Experimental results

[experimental] NaAlSi3O8 (albite, triclinic): unit cell = a = 8.13 Å, b = 12.79 Å, c = 7.15 Å
[experimental] Fe3Pt (Pm-3m, L1_2): unit cell = a = 3.75 Å
[experimental] ZnMn3O7(H2O)3 (chalcophanite): unit cell = a = 7.54 Å, b = 7.54 Å, c = 8.22 Å
[experimental] Sr(Sn0.68Pb0.32)3 (P63/mmc, PuAl3 type): unit cell = a = 6.97 Å, c = 16.75 Å
[experimental] AgSnSe2 (cubic): unit cell = a = 5.68 Å
[experimental] Tl2BaFe(NO2)6 (J2_1 or related): unit cell = a = 10.55 Å
[experimental] Se4N4 (monoclinic): unit cell = a = 9.65 Å, b = 9.73 Å, c = 6.47 Å
[experimental] NpCo2Si2 (I4/mmm, ThCr2Si2 type): unit cell = a = 3.88 Å, c = 9.73 Å
[experimental] YB6 (Pm-3m, CaB6 type): unit cell = a = 4.1 Å
[experimental] Mg0.5NiFe(TeO3)3(H2O)4.5 (keystoneite): unit cell = a = 9.36 Å, c = 7.61 Å
[experimental] Sr2PdO3 (powder): unit cell = a = 3.98 Å, b = 3.53 Å, c = 12.82 Å
[experimental] Ce (fcc, 298 K): unit cell = a = 5.16 Å
[experimental] As (ε, black P type, above 448 C): unit cell = a = 3.62 Å, b = 10.85 Å, c = 4.48 Å
[experimental] TlBiS2 (R-3m, rhombohedral, hexagonal axes): unit cell = a = 4.15 Å
[experimental] C (2H-graphite): unit cell = a = 2.47 Å, c = 6.72 Å
[experimental] Li2TiO3 (Fm-3m, NaCl type): unit cell = a = 4.14 Å